- SiO2 (at 22000 nm, quartz, along c): reflectance (measured) 24.3 %
- As2S3 (P21/c, at 400 nm, orpiment, R2, higher polarised reflectance): reflectance (measured) 39.9 %
- RhNiAs (P4/nmm, at 589 nm, zaccariniite, Cu2Sb type, R1, synthetic): reflectance (measured) 55.2 %
- Co (at 1240 nm, along c): reflectance (measured) 72.2 %
- Mg (at 589 nm, derived from measured n and k): reflectance (measured) 93 %
- Be (polycrystal, at 400 nm, hot moulded, bright polish, 0.19 um rms roughness, in vacuum, 298 K): reflectance (measured) 42.8 %
- CuFe2S3 (Fm-3m, at 420 nm, isocubanite): reflectance (measured) 22.7 %
- KBr (at 23000 nm, residual-ray band): reflectance (measured) 3.8 %
- CaAl12O19 (at 589 nm, about 3 wt% Ti, Fe, Si, Mg oxide impurities, along c): reflectance (measured) 7.6 %
- Ag0.669Al0.331 (film, at 377 nm, γ, 298 K): reflectance (measured) 66 %
- Fe (visible light): reflectance (measured) 65 %
- NaFeS2(H2O)2 (C2/c, at 640 nm, erdite, R2, maximum of bireflectance): reflectance (measured) 34.7 %
- Al (film, at 1500 nm, freshly evaporated mirror coating): reflectance (measured) 96.8 %
- UO2 (Fm-3m, at 589 nm, uraninite, fluorite type, natural mineral, polished section): reflectance (measured) 15.8 %
- FeS2 (Pa-3, at 600 nm, pyrite, in air, mean of natural samples): reflectance (measured) 53.5 %
- Cu5FeS4 (bornite, visible light): reflectance (measured) 18.5 %
- Rh (film, at 10000 nm, freshly deposited film, 298 K): reflectance (measured) 95.8 %
- NiAsS (at 470 nm, gersdorffite): reflectance (measured) 53.7 %
- Fe2O3 (maghemite, approximate, visible light): reflectance (measured) 26 %
- Au (at 441 nm): reflectance (measured) 42 %
- Ag (at 700 nm, polished native silver, in air): reflectance (measured) 91.5 %
- Tl3AsS3 (R3m, at 650 nm, ellisite): reflectance (measured) 28.3 %
- Pb13CuSb7S24 (Pmn21, at 640 nm, R2 of bireflectance pair, polished section): reflectance (measured) 43 %
- Cr (at 500 nm, polished surface): reflectance (measured) 55 %